## BeTe (F-43m, zinc blende, 298 K)
Experimental results
unit cell: a = 5.622 Å